compound, source, superconducting temperature [K]
Hg (β), lab-measured, 4.017
Mo3Al2C (βMn type), lab-measured, 10
"La2.25Ba3.75Cu6O14 (onset, approximate; nominal composition, oxygen excess delta not analysed)", lab-measured, 85
"Tl2Ba2CuO6 (Tl-2201, tetragonal)", lab-measured, 80